{"formula": "Si (for Pt)", "source": "measured", "defect level above the valence band [eV]": 0.34}
{"formula": "Ge (acceptor, for Pt)", "source": "measured", "defect level above the valence band [eV]": 0.54}